compound, source, activation energy of diffusion [kcal/mol]
"Th (polycrystal, β, for Nb, 1643 to 1938 K)", experimental, 48.2
"Au0.5Zn0.5 (β′ (ordered), for Au, 701 to 923 K)", experimental, 33.1
"Mo0.65W0.35 (polycrystal, for Mo, 1773 to 2673 K)", experimental, 92
"Ti (polycrystal, β, high-energy term of two-exponential fit, for Sn, 1223 to 1873 K)", experimental, 69.2
"Zr0.995Mn0.005 (polycrystal, for Zr, 1173 to 1473 K)", experimental, 26.9
"Ge (for Li, 423 to 1173 K)", experimental, 10.7
"Fe2SiO4 (Fe-Mg interdiffusion, oxygen fugacity 1e-12, for Mg, along c, 1273 to 1398 K)", experimental, 29.5
"Ag0.589Mg0.411 (Pm-3m, B2, for Ag, 773 to 973 K)", experimental, 33.2
"Ti0.85Nb0.15 (for Nb, 1153 to 1533 K)", experimental, 39.3
"Fe0.9653Al0.0347 (polycrystal, for Fe)", experimental, 59
"Au0.495Cd0.505 (Pm-3m, B2, for Au, 623 to 873 K)", experimental, 27
"Cu0.698Zn0.302 (polycrystal, for Zn, 973 to 1175 K)", experimental, 39.3